Measurements on Zn (for Ag, in the basal plane, 593 to 688 K) yield an activation energy of diffusion of 27.6 kcal/mol.

Measurements on U (polycrystal, gamma, for Co, 1056 to 1262 K) yield an activation energy of diffusion of 12.57 kcal/mol.

Measurements on Ca(PO3)2 (amorphous, self-diffusion in stoichiometric metaphosphate glass, for Ca, 623 to 773 K) yield an activation energy of diffusion of 21 kcal/mol.

Measurements on KAl2(AlSi3O10)(OH)2 (muscovite, radiogenic argon, above 300 C, for Ar) yield an activation energy of diffusion of 55.8 kcal/mol.

Measurements on Ti (polycrystal, β, low-activation-energy term of two-exponential fit, for Mn, 1203 to 1923 K) yield an activation energy of diffusion of 34.3 kcal/mol.

Measurements on Ni0.507Al0.493 (Pm-3m, B2, for Co, 1423 to 1623 K) yield an activation energy of diffusion of 80.6 kcal/mol.

By experiment, one obtains for Co0.799Ni0.201 (for Co, 1363 to 1519 K) an activation energy of diffusion of 71 kcal/mol.

By experiment, one obtains for Te (polycrystal, for Hg, 543 to 713 K) an activation energy of diffusion of 18.7 kcal/mol.

Measurements on Cu0.702Ni0.093Zn0.205 (polycrystal, for Zn, 1023 to 1248 K) yield an activation energy of diffusion of 46.9 kcal/mol.

Measurements on V (for O, 333 to 2098 K) yield an activation energy of diffusion of 29.5 kcal/mol.

Measurements on U (Im-3m, polycrystal, γ, for Co, 1056 to 1262 K) yield an activation energy of diffusion of 12.57 kcal/mol.

By experiment, one obtains for Fe (self-diffusion, high-temperature data, for Fe) an activation energy of diffusion of 64 kcal/mol.

By experiment, one obtains for Ag (for Ag) an activation energy of diffusion of 44.9 kcal/mol.

Measurements on Ni0.8971Mo0.1029 (for Co, 1323 to 1523 K) yield an activation energy of diffusion of 79.6 kcal/mol.

By experiment, one obtains for Mo0.8W0.2 (polycrystal, for Mo, 1673 to 2673 K) an activation energy of diffusion of 102 kcal/mol.

By experiment, one obtains for Au0.51Cd0.49 (115Cd tracer, for Cd, 713 to 823 K) an activation energy of diffusion of 31.2 kcal/mol.